U₃Ir
Bandgap: 0 eV

uranium trioxide
Bandgap: 2.3 eV